Take the band gap of K0.3MoO3 to be 0.15 eV.

MoGe2 is metallic, so its band gap is 0 eV.

Mo6S8Tb is metallic, so its band gap is 0 eV.

RbMoO3(IO3) possesses a band gap of 3.1 eV.

Be22Mo has a band gap of 0 eV. It is a metal.

Bi2Mo2O9 is characterized by a band gap of approximately 3.1 eV.